In the laboratory, AlN (along [100]) shows a transverse speed of sound of 6.1 km/s.
According to lab measurements, SiO2 (quartz) has a transverse speed of sound of 4.1 km/s.
According to lab measurements, SiC (ceramic, sintered, 1673 K) has a transverse speed of sound of 7.3 km/s.
According to lab measurements, LiIn (polarised along [1-10], along [110], 293 K) has a transverse speed of sound of 1.2 km/s.
According to lab measurements, Cu (rolled) has a transverse speed of sound of 2.3 km/s.
In the laboratory, Mg2SiO4 (Fd-3m, spinel, isotropic aggregate (VRH), 298 K) shows a transverse speed of sound of 5.8 km/s.
In the laboratory, TiO2 (P42/mnm, polycrystal, rutile) shows a transverse speed of sound of 5.1 km/s.
In the laboratory, Pb (approximate) shows a transverse speed of sound of 0.7 km/s.
According to lab measurements, CaCO3 (calcite, isotropic polycrystal average) has a transverse speed of sound of 3.4 km/s.
In the laboratory, NiO (298 K) shows a transverse speed of sound of 3.6 km/s.
According to lab measurements, Mg1.78Fe0.22SiO4 (Pnma, polycrystal, olivine structure, bulk density 3.34 g/cm3) has a transverse speed of sound of 5 km/s.
According to lab measurements, FeSiO3 (polycrystal, orthopyroxene) has a transverse speed of sound of 3.7 km/s.
In the laboratory, KAlSi3O8 (K-feldspar, isotropic average) shows a transverse speed of sound of 3 km/s.
According to lab measurements, Mg0.85Fe0.15SiO3 (orthopyroxene, displacement along [1-10], along [110]) has a transverse speed of sound of 4.3 km/s.
According to lab measurements, Ti2O3 (R-3c, α-Al2O3 type, Hill average of single-crystal constants, 296 K) has a transverse speed of sound of 4.5 km/s.
According to lab measurements, Fe2O3 (hematite) has a transverse speed of sound of 4.3 km/s.
According to lab measurements, Sr(NO3)2 (cubic, polarised along [1-10], along [110], 298 K) has a transverse speed of sound of 2.1 km/s.
According to lab measurements, C (diamond, along [100], 293 K) has a transverse speed of sound of 13 km/s.
In the laboratory, LiH (polycrystal, 7Li isotope, 298 K) shows a transverse speed of sound of 6.8 km/s.
In the laboratory, GaN (P63mc, wurtzite, derived from elastic constants, along [001]) shows a transverse speed of sound of 4.1 km/s.
According to lab measurements, V (polarised along [1-10], along [110], 293 K) has a transverse speed of sound of 3 km/s.
According to lab measurements, Be has a transverse speed of sound of 9 km/s.
In the laboratory, NaF (along [100]) shows a transverse speed of sound of 3.3 km/s.
In the laboratory, Al2O3 (zero-pressure intercept of fit to high-pressure data, 298 K) shows a transverse speed of sound of 6.4 km/s.
According to lab measurements, Al2O3 (corundum, isotropic average from elastic moduli, 298 K) has a transverse speed of sound of 6.4 km/s.
In the laboratory, Cu (polarized along [1-10], along [110], 293 K) shows a transverse speed of sound of 1.6 km/s.
In the laboratory, MgAl2O4 (spinel, along [100], 298 K) shows a transverse speed of sound of 6.5 km/s.
According to lab measurements, TiN has a transverse speed of sound of 5.7 km/s.
In the laboratory, Au (along [100], 293 K) shows a transverse speed of sound of 1.5 km/s.
In the laboratory, Mg0.85Fe0.15SiO3 (orthopyroxene, displacement along [100], along [001]) shows a transverse speed of sound of 4.8 km/s.
According to lab measurements, YFeO3 (298 K) has a transverse speed of sound of 4.1 km/s.
According to lab measurements, Tl3VS4 (I-43m, cubic, polarised along a <110> direction, along [110]) has a transverse speed of sound of 1.6 km/s.